Measured properties

Sb (3d5/2, for Sb) by measurement -> core-level binding energy 528.5 eV
CaO (O 1s, for O) by measurement -> core-level binding energy 529.8 eV
ZnO (P63mc, film, wurtzite, 2p3/2, C 1s at 284.6 eV, Ar+ sputtered, for Zn) by measurement -> core-level binding energy 1021.7 eV
TiO2 (film, anatase, 2p3/2, C 1s reference at 284.7 eV, for Ti) by measurement -> core-level binding energy 458 eV
Ag (3d5/2, Fermi level reference, for Ag) by measurement -> core-level binding energy 368.21 eV
GeO2 (2p3/2, for Ge) by measurement -> core-level binding energy 1220.4 eV
Fe (3p1/2, relative to Fermi level, for Fe) by measurement -> core-level binding energy 52.7 eV
RbF (4p, for Rb) by measurement -> core-level binding energy 13 eV